Reported measurements

formula, source, electron mass [m_e]
"Mg2Sn0.75Ge0.25 (polycrystal, density-of-states, Sb-doped n-type, 298 K)", experimental, 3.5
"Sn (Fd-3m, α (grey tin, diamond structure), density-of-states, Γ8 conduction band, 1.3 K)", experimental, 0.024